As measured, Na0.45K0.025Bi0.475Ba0.05TiO3 (ceramic) is found to have a piezoelectric coefficient d33 of 213 pC/N.